Measured properties

compound & method & band gap [eV] \\
\hline
Cu2ZnGeSe4 & experiment & 1.5 \\
P (black phosphorus, orthorhombic, direct, bulk, approximate) & experiment & 0.3 \\
In0.49Ga0.51P (direct, lattice-matched to GaAs) & experiment & 1.9 \\
Sb2S3 (powder, approximate, made by solid-state reaction) & experiment & 1.6 \\
CuInSe2 (I-42d, film, chalcopyrite, solar cell absorber) & experiment & 1.0 \\
Ga4SnS7 (monoclinic) & experiment & 3.1 \\
InAs0.9P0.1 & experiment & 0.5 \\
CaSe (indirect, X-Γ, 2 K) & experiment & 3.9 \\
ZnSe (used with 1.5 K luminescence data) & experiment & 2.8 \\
SiC (F-43m, zincblende, indirect, 300 K) & experiment & 2.4 \\
SiC (R3m, 33R, indirect, exciton energy gap, optical absorption, 4.2 K) & experiment & 3.0 \\
LuI3 & experiment & 4.2 \\
BaSnO3 (indirect, undoped, extrapolated absorption edge, optical absorption, 297 K) & experiment & 3.0 \\
GaN (direct, 300 K) & experiment & 3.4 \\
C (Fd-3m, diamond) & experiment & 5.5 \\
ZnIn2Se4 (I-4, probably direct, photoconductivity and reflectivity) & experiment & 2.0 \\
PbTe (298 K) & experiment & 0.3 \\
SiC (3C, indirect) & experiment & 2.3 \\
LaCuSO (298 K) & experiment & 3.1 \\
PbS (Fm-3m, rock-salt, 300 K) & experiment & 0.4 \\
HfO2 & experiment & 5.4 \\
GaN (P63mc, film, wurtzite, direct, epitaxial on sapphire, photoreflectance) & experiment & 3.4 \\
InAs (direct, 77 K) & experiment & 0.4 \\
GeS (direct) & experiment & 1.6 \\
Cu3AsS4 (photoelectric, 77 K) & experiment & 1.5 \\
TiO2 (P42/mnm, rutile) & experiment & 3.0 \\
Xe (solid, exciton absorption spectrum) & experiment & 9.3 \\
HgO (montroydite) & experiment & 1.9 \\
GaSb (cubic, direct, fit extrapolated to 0 K, 0 K) & experiment & 0.8 \\
CdTe (direct) & experiment & 1.6 \\
NiO (charge-transfer gap from combined photoemission and inverse photoemission, XPS and BIS) & experiment & 4.3 \\
KI & experiment & 6.2 \\